{"formula": "AuSb2 (Pa-3, pyrite type, for Au-Sb)", "source": "measured", "bond length [Å]": 2.79}
{"formula": "Fe3(PO4)2(H2O)4 (ludlamite, water H2O(6), first H, for O-H, 4.2 K)", "source": "measured", "bond length [Å]": 1.01}
{"formula": "TiNi3 (P63/mmc, TiNi3 type, for Ti-Ni)", "source": "measured", "bond length [Å]": 2.55}
{"formula": "MnS (mean metal-anion distance, for Mn-S)", "source": "measured", "bond length [Å]": 2.612}
{"formula": "K2HgO2 (for Hg-O)", "source": "measured", "bond length [Å]": 1.95}
{"formula": "TiO2 (Pbcn, α-PbO2 type, four shorter bonds of six; phase made at high pressure, for Ti-O)", "source": "measured", "bond length [Å]": 1.91}
{"formula": "CdCO3 (R-3c, calcite type, for Cd-O)", "source": "measured", "bond length [Å]": 2.288}
{"formula": "La1.2Sr1.8Mn2O7 (in-plane Mn-O(3), for Mn-O, 298 K)", "source": "measured", "bond length [Å]": 1.937}